- Cr7C3: Vickers hardness (lab-measured) 1336 kgf/mm²
- Al2O3 (R-3c, ceramic, corundum, microhardness, sintered): Vickers hardness (lab-measured) 2800 kgf/mm²
- (Co85.5Nb14.5)98B2 (amorphous): Vickers hardness (lab-measured) 850 kgf/mm²
- GdB66 (polycrystal, 200 g load): Vickers hardness (lab-measured) 3660 kgf/mm²
- Pt (99.9% purity, 293 K): Vickers hardness (lab-measured) 55 kgf/mm²
- CrB2 (P6/mmm, AlB2 type, 50 g load): Vickers hardness (lab-measured) 1800 kgf/mm²
- AlN (ceramic, commercial sintered ceramic, likely with Y2O3 sintering aid): Vickers hardness (lab-measured) 1100 kgf/mm²
- Tl3AsS3 (R3m, ellisite, 50 g load, average): Vickers hardness (lab-measured) 39.3 kgf/mm²
- Al2O3 (ceramic, α, 99.9% purity): Vickers hardness (lab-measured) 1900 kgf/mm²
- Mg2Si (0.3 kgf load): Vickers hardness (lab-measured) 460 kgf/mm²
- Ti (polycrystal, HV0.3 load, commercially pure, sintered, about 2% porosity): Vickers hardness (lab-measured) 377 kgf/mm²
- W (polycrystal, HV30, recrystallized): Vickers hardness (lab-measured) 300 kgf/mm²